{"formula": "Nb (for C)", "source": "experimental", "diffusion prefactor D0 [cm²/s]": 0.0046}
{"formula": "Fe (for Fe)", "source": "experimental", "diffusion prefactor D0 [cm²/s]": 2}
{"formula": "Si (for K, 1013 to 1073 K)", "source": "experimental", "diffusion prefactor D0 [cm²/s]": 0.0011}
{"formula": "Zr0.85Ca0.15O1.85 (for O)", "source": "experimental", "diffusion prefactor D0 [cm²/s]": 0.01}
{"formula": "PbS (for Na, 522 to 586 K)", "source": "experimental", "diffusion prefactor D0 [cm²/s]": 6.3}
{"formula": "Cu (for Al, 985 to 1270 K)", "source": "experimental", "diffusion prefactor D0 [cm²/s]": 0.13}
{"formula": "GaAs (fast component, anomalous diffusion, for Ag, 773 to 1433 K)", "source": "experimental", "diffusion prefactor D0 [cm²/s]": 0.0004}
{"formula": "Nb0.1U0.9 (polycrystal, for U, 1223 to 1323 K)", "source": "experimental", "diffusion prefactor D0 [cm²/s]": 3.5e-06}